formula, source, cohesive energy [eV per atom]
"N (solid, 0 K)", measured, 4.91